Values from experiment

[measured] CaWO4 (tetragonal, 293 K): volume thermal expansion coefficient = 35.2 10⁻⁶/K
[measured] Ca3Si2O7 (rankinite, 300 K): volume thermal expansion coefficient = 33.1 10⁻⁶/K
[measured] ZrW2O8 (cubic, from lattice parameter, 400 K): volume thermal expansion coefficient = -27.67 10⁻⁶/K
[measured] Rb (solid at melting point): volume thermal expansion coefficient = 270 10⁻⁶/K
[measured] Si (75 K): volume thermal expansion coefficient = -1.5 10⁻⁶/K
[measured] KH2PO4: volume thermal expansion coefficient = 82 10⁻⁶/K
[measured] Sn (463 K): volume thermal expansion coefficient = 89 10⁻⁶/K
[measured] Be3Al2Si6O18 (emerald (beryl), 313 K): volume thermal expansion coefficient = 1.68 10⁻⁶/K
[measured] MoO3 (195 to 294 K): volume thermal expansion coefficient = 70 10⁻⁶/K
[measured] SiO2 (coesite, 293 K): volume thermal expansion coefficient = 8 10⁻⁶/K
[measured] Na0.05Ca0.95Al1.95Si2.05O8 (plagioclase, 473 K): volume thermal expansion coefficient = 17.8 10⁻⁶/K
[measured] ZnF2 (P42/mnm, rutile, 298 K): volume thermal expansion coefficient = 29 10⁻⁶/K
[measured] ZrScMo2VO12 (Pbcn, orthorhombic): volume thermal expansion coefficient = -6.55 10⁻⁶/K
[measured] H2O (ice, 273 K): volume thermal expansion coefficient = 159 10⁻⁶/K
[measured] H2O (ice, solid (ice), 173 K): volume thermal expansion coefficient = 93 10⁻⁶/K
[measured] Cr2O3 (R-3c, α-Al2O3 type (trigonal), 293 K): volume thermal expansion coefficient = 19.3 10⁻⁶/K